In the laboratory, Na (from heat capacity at T near the Debye temperature, calorimetric) shows a Debye temperature of 150 K. According to lab measurements, Au (high-T fit to heat capacity near half the Debye temperature, calorimetric) has a Debye temperature of 180 K.